Laboratory data

formula & method & core-level binding energy [eV] \\
\hline
Se (3d5/2, for Se) & experiment & 55.2 \\
SnO (3d3/2, C 1s read at 286.3 eV, for Sn) & experiment & 495.8 \\
NiBr2 (Ni 2p3/2, literature value shifted by -0.5 eV to align C 1s reference, for Ni) & experiment & 853.8 \\
Se (3p3/2, for Se) & experiment & 161.9 \\
NaNO2 (1s, for N) & experiment & 404.1 \\
LiNi0.5Co0.2Mn0.3O2 (R-3m, powder, α-NaFeO2 type, 2p3/2, Ni2+ component of fitted peak, for Ni) & experiment & 854.6 \\
TiO2 (film, Ti 2p1/2, surface oxide on TiAl particles, C 1s at 284.8 eV, for Ti) & experiment & 464.9 \\
Sb (3p3/2, for Sb) & experiment & 766 \\
Pa (4p3/2, for Pa) & experiment & 1007 \\
CsCl (2p1/2, for Cl) & experiment & 199.1 \\
Gd (4d, unsplit, for Gd) & experiment & 141 \\
NaBr (3d5/2, for Br) & experiment & 69 \\
ZnBr2 (3d, for Zn) & experiment & 11.1 \\
CeFe4P12 (2p3/2, for Fe) & experiment & 707.2 \\
BeO (O 1s, average of database entries, for O) & experiment & 531.7 \\
Ca (Ca 2p3/2, for Ca) & experiment & 345.7 \\
Se (3d5/2, relative to valence band top, for Se) & experiment & 54.6 \\
In2O3 (film, Sn 3d5/2, Sn2+ component, Sn-doped In2O3 film, for Sn) & experiment & 486.2 \\
In (4d3/2, for In) & experiment & 17.26 \\
La0.7Ca0.3MnO3 (2p1/2, Mn3+ component, for Mn) & experiment & 652.7 \\
Ho (4s, multiplet split, for Ho) & experiment & 432.4 \\
Ca (2p1/2, for Ca) & experiment & 350.3 \\
Sn (3d3/2, for Sn) & experiment & 493.3 \\
K2SiO3 (amorphous, Si 2p, lower-energy of two components, glass, for Si) & experiment & 101.73 \\
Pb (5d3/2, for Pb) & experiment & 20.18 \\
MoSe2 (film, 3d5/2, for Mo) & experiment & 228.6 \\
La1.85Ba0.15CuO4 (2p1/2 (L2), for Cu) & experiment & 953 \\
I (4d, for I) & experiment & 50 \\
TiO2 (film, Ti 2p3/2, surface oxide on Ti-Nb-Zr-Ta alloy, for Ti) & experiment & 458.4 \\
SrMn0.98Fe0.02O3 (P63/mmc, powder, hexagonal, 2p3/2, Fe3+, for Fe) & experiment & 711.9 \\
Na (2p, for Na) & experiment & 30 \\
KF (2p3/2, for K) & experiment & 293 \\